Reported measurements

formula & method & Néel temperature [K] \\
\hline
HoB4 (P4/mbm, UB4 type, grown from Al flux) & experiment & 7.3 \\
Mn (γ) & experiment & 515 \\
GdBrH0.67 & experiment & 35 \\
OsF5 & experiment & 6 \\
CeAs (type I order) & experiment & 7.2 \\
Cr0.989Os0.011 & experiment & 533 \\
UOS (P4/nmm, PbFCl type) & experiment & 56 \\
CeB6 (cubic) & experiment & 2.4 \\
Dy (to helical order) & experiment & 178 \\
Ni(OH)2 (powder, 3 um particles) & experiment & 25 \\
Ce2Sn5 & experiment & 2.9 \\
DyCrO3 (Dy sublattice ordering, not Cr) & experiment & 2.2 \\
NpAs & experiment & 172 \\
NiCl2 (R-3m, CdCl2 type) & experiment & 52 \\
TbRhSn (Fe2P type) & experiment & 18 \\
NpPt3 & experiment & 30 \\
PrBa2Cu3O6 (Pr sublattice, for Pr) & experiment & 10 \\
ErPdSn & experiment & 5.6 \\
Dy3Ru4Al12 (P63/mmc, Gd3Ru4Al12 type) & experiment & 7 \\
GdCo2Si2 (I4/mmm) & experiment & 43 \\
KNiF3 & experiment & 246 \\
EuFe0.7Co0.3O3 & experiment & 439 \\
FeO(OH) (lepidocrocite (gamma), approximate, broad transition) & experiment & 73 \\
(NH4)2IrCl6 & experiment & 2.2 \\